Q: What unit cell has been measured for SmNi2B2 (298 K)?
A: a = 8.478 Å, b = 5.354 Å, c = 6.902 Å.